Laboratory data

LiFeNi3TeO8 (spinel, transferred field, from linewidth of unsplit spectrum, for Te, 77 K) | experimental | hyperfine field 85 kOe